In0.52Al0.48As (unstrained, 300 K) | lab-measured | band gap 1.5 eV